Values from experiment

Researchers measured Ag0.97Nd0.01Ta0.20Nb0.80O3 (ceramic) and found that its breakdown field is 350 kV/cm. When AgNb0.85Ta0.15O3 (ceramic) is measured, the breakdown field is 240 kV/cm.